Laboratory data

## Cu0.533Zn0.467 (polycrystal, β, disordered, for Cu, 773 to 1073 K)
Measured results
activation energy of diffusion: 23.42 kcal/mol

## Li0.9Mg0.1 (for Li)
Measured results
activation energy of diffusion: 14.5 kcal/mol

## Nb (for Y, 1473 to 1873 K)
Measured results
activation energy of diffusion: 55.6 kcal/mol

## Ti0.73Mo0.27 (beta, for O)
Measured results
activation energy of diffusion: 68 kcal/mol

## Ag0.665Au0.134Pd0.204 (partial chemical diffusion coefficient, direct term, Pd as dependent component, for Ag, 898 to 1313 K)
Measured results
activation energy of diffusion: 48.9 kcal/mol

## Ni0.982Mo0.018 (for C, 773 to 1073 K)
Measured results
activation energy of diffusion: 38 kcal/mol

## Co0.597Mn0.206Ni0.195 (polycrystal, for Co, 1333 to 1433 K)
Measured results
activation energy of diffusion: 54.5 kcal/mol

## Ta (for C)
Measured results
activation energy of diffusion: 38.5 kcal/mol

## U (polycrystal, γ, for Cu, 1059 to 1313 K)
Measured results
activation energy of diffusion: 24.06 kcal/mol

## Fe (polycrystal, α, for C, 623 to 1123 K)
Measured results
activation energy of diffusion: 19.2 kcal/mol

## Si (for Si, 1373 to 1573 K)
Measured results
activation energy of diffusion: 118 kcal/mol

## Co0.85Cr0.15 (for Co)
Measured results
activation energy of diffusion: 95 kcal/mol

## V0.85Nb0.15 (intrinsic diffusion coefficient, for V, 1677 to 2023 K)
Measured results
activation energy of diffusion: 59 kcal/mol

## Al (chemical diffusion, 0.022 at.% Be, for Be, 773 to 908 K)
Measured results
activation energy of diffusion: 40.3 kcal/mol

## Ni0.9344Nb0.0656 (for Ni, 1303 to 1503 K)
Measured results
activation energy of diffusion: 67.1 kcal/mol

## Cu0.533Zn0.467 (polycrystal, β, ordered, curved Arrhenius plot, value near 300 C, for Zn, 573 K)
Measured results
activation energy of diffusion: 32 kcal/mol

## Cr0.111Ni0.889 (for Cr)
Measured results
activation energy of diffusion: 66.5 kcal/mol

## Co0.0525Ni0.9475 (polycrystal, for C, 873 to 1173 K)
Measured results
activation energy of diffusion: 37 kcal/mol

## Na (for Na)
Measured results
activation energy of diffusion: 10.5 kcal/mol

## W (for N, 1673 to 2273 K)
Measured results
activation energy of diffusion: 28.4 kcal/mol

## Mo (for Cr, 1273 to 1423 K)
Measured results
activation energy of diffusion: 81.8 kcal/mol

## Th (polycrystal, α, for Th, 993 to 1153 K)
Measured results
activation energy of diffusion: 71.6 kcal/mol

## Nb0.03U0.97 (γ, intrinsic diffusion coefficient of U, for U, 966 to 1298 K)
Measured results
activation energy of diffusion: 29.8 kcal/mol

## Ti (polycrystal, beta, for C, 1373 to 1873 K)
Measured results
activation energy of diffusion: 20 kcal/mol

## Zr (polycrystal, β, 96.6% pure, for C, 1373 to 1873 K)
Measured results
activation energy of diffusion: 34.2 kcal/mol

## Cd (single crystals and polycrystals, for Cd, 473 to 558 K)
Measured results
activation energy of diffusion: 19.7 kcal/mol

## Ag (polycrystal, for Sb, 1053 to 1223 K)
Measured results
activation energy of diffusion: 39.07 kcal/mol

## V (from annealing out of vacancy loops in deformed crystals, for V, 973 to 1073 K)
Measured results
activation energy of diffusion: 67 kcal/mol

## Ag0.9544Sn0.0456 (polycrystal, for Ag, 973 to 1123 K)
Measured results
activation energy of diffusion: 39.7 kcal/mol

## Cd (for Ag, in the basal plane, 473 to 583 K)
Measured results
activation energy of diffusion: 25.07 kcal/mol

## Al0.49Co0.51 (polycrystal, for Co, 1373 to 1573 K)
Measured results
activation energy of diffusion: 102 kcal/mol

## Co (polycrystal, paramagnetic region, for Co, 1465 to 1570 K)
Measured results
activation energy of diffusion: 62.2 kcal/mol